- Ni (dilute solute, about 1% alloy diffusion couple, for Ti): activation energy of diffusion (lab-measured) 2.6 eV
- Si (interstitial Au, for Au, 973 to 1573 K): activation energy of diffusion (lab-measured) 0.39 eV
- Si (interstitial, for K): activation energy of diffusion (lab-measured) 0.76 eV
- GaAs (for Be, 973 to 1173 K): activation energy of diffusion (lab-measured) 2.4 eV
- Pd80Si20 (amorphous, for H): activation energy of diffusion (lab-measured) 0.25 eV
- TiC0.970 (for C, 1723 to 2553 K): activation energy of diffusion (lab-measured) 4.1 eV
- Mg (hcp, self-diffusion, second of two listed values, for Mg): activation energy of diffusion (lab-measured) 1.4 eV
- Fe (Im-3m, bcc, interstitial diffusion, for N): activation energy of diffusion (lab-measured) 0.79 eV